Values from experiment

compound, source, heat of adsorption [kcal/mol]
"Pd (film, for H2, 298 K)", experimental, 28
"Ta (dissociative adsorption, for N2)", experimental, 140
"Ni ((111) face, initial heat, low coverage, for H2)", experimental, 23
"Co (film, initial heat, for CO)", experimental, 48
"Cu (approximate value, for Ar)", experimental, 3.1
"Cu ((110) face, for H2O)", experimental, 14
"Pd ((111) face, for H2)", experimental, 21
"Cu ((211) face, initial, zero coverage, for CO)", experimental, 14
"Ni ((100) face, per C atom, p(2x2) structure, fourfold site, for C)", experimental, 169
"Mo (film, initial heat, low coverage, evaporated film, for O2)", experimental, 172
"C (graphite, isosteric, zero-coverage limit, for C4H10, 258.2 to 296.7 K)", experimental, 8
"Ni (Fm-3m, (111) face, fcc, for H)", experimental, 63
"W (desorption energy, most strongly bound beta3 state, for CO)", experimental, 100
"Mo (dilute layer, physisorption, approximate, for Xe)", experimental, 8
"Cr2O3 (initial heat, oxidized surface, for O2, 298 K)", experimental, 37
"Fe ((111) face, metal-N bond energy, per N atom relative to free N atoms, for N)", experimental, 138